Reported measurements

| composition | bond length [Å], experimental |
|---|---|
| Fe5(PO4)3(OH)5 (Cmcm, rockbridgeite, shortest, Fe(3)-O(7), for Fe-O) | 1.92 |
| MnP4 (monoclinic 8-layer (8L), metal-metal pair distance, for Mn-Mn) | 2.941 |
| MgCaSiO4 (Pnma, olivine, mean over the M2 octahedron, for Ca-O) | 2.364 |
| K2MoCl6 (cubic structure, for Mo-Cl) | 2.31 |
| Mn0.88CoSi (Pnma, powder, TiNiSi type, d2, one of two nearest Mn-Mn distances, for Mn-Mn, 298 K) | 3.072 |
| In (I4/mmm, tetragonal A6, for In-In, 293 K) | 3.25 |
| Rb4Mo18Se20 (R-3, within Mo(2) triangle, for Mo-Mo) | 2.674 |
| C (P63/mmc, graphite, for C-C, in the basal plane) | 1.415 |
| Ca3WO5Cl2 (axial bond of square pyramidal WO5, for W-O) | 1.725 |
| CaIrO3 (orthorhombic, two short axial bonds of distorted octahedron, for Ir-O) | 1.94 |
| Hg (rhombohedral, measured below 0 C, for Hg-Hg) | 2.993 |
| AgNpO2(SeO3) (β, Se(2) site, for Se-O) | 1.673 |
| IrTe2 (CdX2 type, for Ir-Te) | 2.65 |
| CoO (Fm-3m, NaCl type, for Co-O) | 2.133 |
| Li2S (for Li-S) | 2.47 |
| Ge0.77Si0.23 (amorphous, hydrogenated alloy (a-Ge-Si:H), for Ge-Si) | 2.38 |
| FeS2 (FeS2 type, for S-S) | 2.177 |
| CrCl2(H2O)4 (for Cr-Cl) | 2.76 |
| CuBiS2 (emplectite, shortest Bi-S distance, for Bi-S) | 2.55 |
| Cu(NH3)4SeO4 (shortest of four Se-O bonds, for Se-O) | 1.626 |
| EuErCuTe3 (Cmcm, KZrCuS3 type, average over coordination polyhedron, for Eu-Te) | 3.33 |
| MnF3 (shortest pair in distorted octahedron, for Mn-F) | 1.79 |
| Cs2Re3Br11 (shorter of two metal-metal distances in Re3 cluster, for Re-Re) | 2.43 |
| RhP3 (Im-3, skutterudite, shorter edge of rectangular anion ring, for P-P, 298 K) | 2.23 |